Values from experiment

- ZnTe (F-43m, at 2060 nm, zincblende): refractive index (lab-measured) 2.71
- Zn5(OH)6(CO3)2 (at 589 nm, hydrozincite, natural mineral, about 1% Mg on Zn site, middle principal value): refractive index (lab-measured) 1.736
- Ta2O5 (film, at 600 nm): refractive index (lab-measured) 2.13
- CaCO3 (calcite, orientation-averaged, visible, relative to air): refractive index (lab-measured) 1.6
- MgF2 (at 5000 nm, Kodak Irtran 1): refractive index (lab-measured) 1.337
- Al2(PO4)(OH)3 (at 589 nm, augelite, biaxial): refractive index (lab-measured) 1.576
- BeMn(PO4)(OH) (P21/c, at 589 nm, väyrynenite, middle principal value): refractive index (lab-measured) 1.658
- MgSiO3 (Pbca, enstatite, greatest principal value): refractive index (lab-measured) 1.66
- PbCuAsO4(OH) (at 589 nm, duftite): refractive index (lab-measured) 2.08
- CaSO4(H2O)0.5 (at 589 nm, hemihydrate, approximate, averaged over directions): refractive index (lab-measured) 1.57
- KNbO3 (at 532 nm, greatest principal value): refractive index (lab-measured) 2.377
- CoSO4(H2O)4 (at 589 nm, aplowite, least principal value): refractive index (lab-measured) 1.528
- H2O (ice, stated as averaged over solar spectrum, 265 K): refractive index (lab-measured) 1.309
- MgHBO3 (at 589 nm, greatest principal value): refractive index (lab-measured) 1.6
- SbTaO4 (Pna21, at 589 nm, stibiotantalite, natural mineral, greatest principal value): refractive index (lab-measured) 2.457
- CaMn(SiO3)2 (at 589 nm, least principal value): refractive index (lab-measured) 1.71
- CsGa(SO4)2(H2O)12 (at 656.3 nm, alum): refractive index (lab-measured) 1.4624
- CuSiF6(H2O)6 (at 486 nm, in the basal plane): refractive index (lab-measured) 1.4138
- Pb5Fe2(VO4)2O4 (at 589 nm, heyite, middle principal value): refractive index (lab-measured) 2.219
- Na2CO3(H2O)10 (at 589 nm, monoclinic, middle principal value): refractive index (lab-measured) 1.425
- Ba2NaNb5O15 (middle principal value): refractive index (lab-measured) 2.321
- NaNH2SO3 (at 589 nm, middle principal value): refractive index (lab-measured) 1.498
- MgO (polycrystal, approximate, hot-pressed, infrared): refractive index (lab-measured) 1.69
- CsBr (mid-range infrared, rounded): refractive index (lab-measured) 1.65